Measured properties

Researchers measured Ba2Na(NbO3)5 and found that its melting point is 1437 °C.
When Sb4S6 is measured, the melting point is 546 °C.
When CaBi2B2O7 (incongruent) is measured, the melting point is 770 °C.
When Cu2Te (β) is measured, the melting point is 1111 °C.